Laboratory data

As measured, CaMgSiO4 (monticellite, specific gravity of mineral) is found to have a density of 3.15 g/cm³.
NaNO3 (soda niter, given as specific gravity) was studied experimentally, and its density equals 2.266 g/cm³.
As measured, Y2Fe17 (P63/mmc, Th2Ni17 type, X-ray density) is found to have a density of 7.266 g/cm³.
As measured, K6Mo7O24(H2O)4 (P21/c, monoclinic) is found to have a density of 3.23 g/cm³.
Al2(PO4)(SO4)OH(H2O)9 (sanjuanite, microscopic fibrous aggregate) was studied experimentally, and its density equals 1.94 g/cm³.
As measured, TbB4 (P4/mbm, ThB4 type, calculated from unit cell) is found to have a density of 6.55 g/cm³.
Na2CO3 (given as specific gravity) was studied experimentally, and its density equals 2.533 g/cm³.
SiCl4 (176 K) was studied experimentally, and its density equals 1.9 g/cm³.
As measured, UN (100% theoretical density) is found to have a density of 14.3 g/cm³.
Na2Hg3Si2S8 (tetragonal, calculated from X-ray cell) was studied experimentally, and its density equals 4.67 g/cm³.
As measured, CuS (covellite, specific gravity of natural mineral) is found to have a density of 4.6 g/cm³.
As measured, Nd2S3 is found to have a density of 5.46 g/cm³.
MoF5 (monoclinic) was studied experimentally, and its density equals 3.44 g/cm³.
FeWO4 (ferberite, natural mineral, specific gravity) was studied experimentally, and its density equals 7.51 g/cm³.
LiI (Tl-activated) was studied experimentally, and its density equals 4.06 g/cm³.
Gd2S3 was studied experimentally, and its density equals 6.1 g/cm³.
B6P (R-3m, boron carbide type, 300 K) was studied experimentally, and its density equals 2.597 g/cm³.
As measured, TaH (given as specific gravity) is found to have a density of 15.1 g/cm³.
As (hexagonal scalenohedral) was studied experimentally, and its density equals 5.7 g/cm³.
In (fct) was studied experimentally, and its density equals 7.31 g/cm³.
As measured, SnTe (Fm-3m, B1) is found to have a density of 6.478 g/cm³.
(NH4)2HPO4 (listed as specific gravity) was studied experimentally, and its density equals 1.619 g/cm³.
As measured, CaSn(BO3)2 (nordenskiöldine) is found to have a density of 4.2 g/cm³.
As measured, Cu3In2(PO4)4 (monoclinic, calculated from X-ray cell) is found to have a density of 4.519 g/cm³.
SrCO3 (strontianite) was studied experimentally, and its density equals 3.78 g/cm³.
LuB2 (AlB2 type, calculated from lattice constants) was studied experimentally, and its density equals 9.76 g/cm³.
As measured, KAlSi3O8 (orthoclase, monoclinic) is found to have a density of 2.56 g/cm³.
ReP3 was studied experimentally, and its density equals 7.3 g/cm³.
As measured, Ni (commercially pure, Nickel 200, 298 K) is found to have a density of 8.89 g/cm³.
NaCl (Fm-3m, halite, from specific gravity, pure material) was studied experimentally, and its density equals 2.16 g/cm³.
B (crystalline) was studied experimentally, and its density equals 2.33 g/cm³.
CaCO3 (Pnma, aragonite, specific gravity) was studied experimentally, and its density equals 2.9 g/cm³.